Laboratory data

GaP (n-type, chemically etched surface, with Ag, 300 K) by measurement -> Schottky barrier for electrons 1.14 eV
SiC (P63mc, (0001) face, 4H, annealed at 400 C, with Ti) by measurement -> Schottky barrier for electrons 1.2 eV
GaAs (n-type, with Fe) by measurement -> Schottky barrier for electrons 0.72 eV
WSe2 (6 nm thick flake, extracted assuming 1.3 eV gap, with Ni) by measurement -> Schottky barrier for electrons 0.54 eV
Si ((100) face, n-type, with Pd2Si) by measurement -> Schottky barrier for electrons 0.745 eV
GaAs ((100) face, sputtered and/or annealed clean surface, with Re) by measurement -> Schottky barrier for electrons 0.7 eV
PbO (with Ag, 300 K) by measurement -> Schottky barrier for electrons 0.95 eV
Si (n-type; average where reported values spread, with Au, 300 K) by measurement -> Schottky barrier for electrons 0.83 eV
Si (with TaSi2) by measurement -> Schottky barrier for electrons 0.59 eV
CdS ((10-10) face, no Al interlayer, with Au) by measurement -> Schottky barrier for electrons 0.8 eV
Si (n-type Si, with NiSi) by measurement -> Schottky barrier for electrons 0.6 eV
GaN (4e+17 carriers per cm³, n-type, with Ti) by measurement -> Schottky barrier for electrons 0.58 eV
Si (n-type Si, with Pt2Si) by measurement -> Schottky barrier for electrons 0.78 eV
Si (n-type, highest reported value, with VSi2) by measurement -> Schottky barrier for electrons 0.65 eV
GaN (InN/GaN heterojunction, nearly temperature independent, with InN, 300 to 400 K) by measurement -> Schottky barrier for electrons 1.25 eV
SiC (3.5e+15 carriers per cm³, 4H, with Ti) by measurement -> Schottky barrier for electrons 0.8 eV